Values from experiment

La3Si2 (load 30-80 g) was studied experimentally, and its microindentation hardness equals 525 kgf/mm². TiB2 (ceramic, hot-pressed, 30 g load) was studied experimentally, and its microindentation hardness equals 3370 kgf/mm². As measured, Cr2N (hexagonal, 50 g load) is found to have a microindentation hardness of 1571 kgf/mm². As measured, Al0.484Mg0.516 (polycrystal, γ, 50 g load) is found to have a microindentation hardness of 228 kgf/mm². Cr3C2 (D5_10) was studied experimentally, and its microindentation hardness equals 2280 kgf/mm². ZrB2 (approximate value, floating-zone crystal) was studied experimentally, and its microindentation hardness equals 1970 kgf/mm². TaC (polycrystal, load 80-100 g, 10 s; hot-pressed and annealed) was studied experimentally, and its microindentation hardness equals 1540 kgf/mm². AgInSe2 (10 and 20 g loads) was studied experimentally, and its microindentation hardness equals 127 kgf/mm².